Values from experiment

[experimental] Pd2Si (at 590.4 nm, hexagonal, in the basal plane): refractive index = 2.6